Laboratory data

When In2.9Mo15Se19 (shortest intracluster distance, for Mo-Mo) is measured, the bond length is 2.66 Å.
Researchers measured LiInO2 (α-LiFeO2 type, shorter of two In-O distances, for In-O) and found that its bond length is 2.15 Å.
Researchers measured Al4.8Si1.2O9.6 (Pbam, 2/1-mullite, tetrahedral T-O3, mixed Al/Si site, average structure, for (Al,Si)-O) and found that its bond length is 1.6676 Å.
When Be3Al2Si6O18 (beryl, mean over octahedral Al site, for Al-O) is measured, the bond length is 1.903 Å.
Researchers measured CoIn2 (Fddd, CuMg2 type, for Co-Co) and found that its bond length is 2.7 Å.
When ErPd3S4 (Pm-3n, powder, NaPt3O4 type, for Er-S) is measured, the bond length is 2.8683 Å.
Researchers measured YSb (six-coordinated, for Y-Sb) and found that its bond length is 3.08 Å.
Researchers measured OsP2 (Pnnm, powder, marcasite, two of the six bonds, for Os-P) and found that its bond length is 2.35 Å.
Researchers measured FeOCl (Pmmn, FeOCl type, shorter of two Fe-O distances, for Fe-O) and found that its bond length is 1.96 Å.
When MnAs (P63/mmc, NiAs type, for Mn-Mn) is measured, the bond length is 2.84 Å.
When NI3NH3 (terminal N-I bonds in NI4 tetrahedra, for N-I) is measured, the bond length is 2.15 Å.
Researchers measured MgSiO3 (Pnma, perovskite, shortest Mg-O distance, for Mg-O) and found that its bond length is 2.014 Å.